By experiment, one obtains for W ((100) face, β2 state, for H2, 78 K) a heat of adsorption of 32.3 kcal/mol.
Measurements on Ti (film, initial heat, dissociative adsorption, for CO, 273 K) yield a heat of adsorption of 150 kcal/mol.
Measurements on W (desorption energy, most strongly bound beta3 state, for CO) yield a heat of adsorption of 75.5 kcal/mol.
Measurements on W ((100) face, initial heat, for H2) yield a heat of adsorption of 35 kcal/mol.
By experiment, one obtains for Ni ((111) face, atomic adsorption, per adatom relative to free atom, for N) a heat of adsorption of 135 kcal/mol.
Measurements on Cu ((111) face, initial, zero coverage, for CO) yield a heat of adsorption of 12 kcal/mol.
Measurements on Rh (film, chemisorption, low coverage, for H2, 298 K) yield a heat of adsorption of 28 kcal/mol.
Measurements on Au (initial differential heat, zero-coverage limit, for C2H4) yield a heat of adsorption of 21 kcal/mol.
Measurements on Ni (metal-atom bond strength, relative to free gas atom, for N) yield a heat of adsorption of 138 kcal/mol.
By experiment, one obtains for CoO (outgassed surface, for CO) a heat of adsorption of 20 kcal/mol.
By experiment, one obtains for W (metal-hydrogen bond energy, relative to free H atoms, for H) a heat of adsorption of 74.1 kcal/mol.
Measurements on NiO (slow chemisorption, probably dissociative, for N2O) yield a heat of adsorption of 46 kcal/mol.
Measurements on C (powder, graphite, graphitized carbon black, isosteric heat, for cis-1,4-dimethylcyclohexane) yield a heat of adsorption of 10.6 kcal/mol.
Measurements on Ta (film, initial heat, low coverage, evaporated film, for O2) yield a heat of adsorption of 212 kcal/mol.
By experiment, one obtains for Ir ((111) face, for NO) a heat of adsorption of 20 kcal/mol.
By experiment, one obtains for Cu ((100) face, zero-coverage limit, most tightly bound state, for CO) a heat of adsorption of 14 kcal/mol.
Measurements on C (powder, graphite, graphitized carbon black (Sterling MT), low coverage, for n-propylbenzene, 435 K) yield a heat of adsorption of 14.3 kcal/mol.
By experiment, one obtains for NiO (outgassed surface, for CO2) a heat of adsorption of 28 kcal/mol.
Measurements on Ni (reduced surface, for Ar) yield a heat of adsorption of 3 kcal/mol.
Measurements on Pt ((111) face, low coverage, molecular adsorption, for CO) yield a heat of adsorption of 32 kcal/mol.
By experiment, one obtains for Fe (film, for N2, 77 K) a heat of adsorption of 10 kcal/mol.
Measurements on Ni (film, initial heat, mainly (100) and (111) planes, for CO, 273 K) yield a heat of adsorption of 30 kcal/mol.
By experiment, one obtains for Ni ((110) face, isosteric, initial one-dimensionally ordered structure, for H2, 298 K) a heat of adsorption of 19.5 kcal/mol.
By experiment, one obtains for Ta (film, initial heat, low coverage, evaporated film, for CO) a heat of adsorption of 134 kcal/mol.
Measurements on Nb (film, initial heat, low coverage, evaporated film, for CO2) yield a heat of adsorption of 152 kcal/mol.
Measurements on Pt (film, initial heat, for CO) yield a heat of adsorption of 50 kcal/mol.
By experiment, one obtains for W ((110) face, initial heat, low coverage, for N2) a heat of adsorption of 78 kcal/mol.
By experiment, one obtains for GaAs (approximate, low coverage, for Cs) a heat of adsorption of 60 kcal/mol.
Measurements on Ni ((100) face, initial heat, for CO) yield a heat of adsorption of 30 kcal/mol.
Measurements on Pd ((111) face, zero coverage, for CO) yield a heat of adsorption of 34 kcal/mol.
By experiment, one obtains for Fe ((110) face, bond energy per adsorbed atom, for H) a heat of adsorption of 64 kcal/mol.
By experiment, one obtains for Ni (metal-hydrogen bond energy per H atom, for H) a heat of adsorption of 63 kcal/mol.